Experimental results

- Lu2O3 (film, with Si): size of the conduction band offset (lab-measured) 1.9 eV
- Al2O3 (PEALD Al2O3, with GaN, Al2O3's edge is higher): size of the conduction band offset (lab-measured) 1.2 eV
- Si3N4 (amorphous, film, with Si): size of the conduction band offset (lab-measured) 2 eV
- Ta2O5 (film, with Si, Ta2O5's edge is higher): size of the conduction band offset (lab-measured) 0.9 eV
- Si ((111) face, average value, with CaF2): size of the conduction band offset (lab-measured) 2.8 eV
- GaN (approximate, O2 pre-treated GaN, annealed at 400 C, from thermionic barrier at 1 V, with Al2O3, Al2O3's edge is higher): size of the conduction band offset (lab-measured) 1.6 eV
- Al2O3 (film, ALD film, with Ge, Al2O3's edge is higher): size of the conduction band offset (lab-measured) 2.1 eV
- SrTiO3 (film, MBE oxide, with GaAs): size of the conduction band offset (lab-measured) 0.6 eV
- HfO2 (approximate, with Si, HfO2's edge is higher): size of the conduction band offset (lab-measured) 1.5 eV
- Gd2O3 (film, with Si): size of the conduction band offset (lab-measured) 3.1 eV
- LaScO3 (amorphous, film, with Si, LaScO3's edge is higher): size of the conduction band offset (lab-measured) 2 eV
- Ge (with HfO2): size of the conduction band offset (lab-measured) 2.2 eV
- SiC (4H, with Al2O3, Al2O3's edge is higher): size of the conduction band offset (lab-measured) 1.7 eV
- SiO2 (jet vapour deposited SiO2, with GaN, SiO2's edge is higher): size of the conduction band offset (lab-measured) 2.3 eV
- (Al0.14Ga0.86)2O3 (β, sputtered Al2O3, type II, with Al2O3, Al2O3's edge is higher): size of the conduction band offset (lab-measured) 2.75 eV
- In0.54Al0.46As (type II alignment, with InP): size of the conduction band offset (lab-measured) 0.35 eV